Measured properties

| formula | Vickers hardness [GPa], experimental |
|---|---|
| WC (polycrystal, nanocrystalline, maximum at 9 nm grain size, 300 K) | 23.2 |
| (Na2O)0.20(B2O3)0.80 (amorphous, annealed glass, batch composition, load 245 mN, 293 K) | 3.83 |
| SiO2 (P42/mnm, stishovite) | 33 |
| Al6Si2O13 (ceramic, mullite, grain-growth annealed (M-75), load 4.90 N) | 11.7 |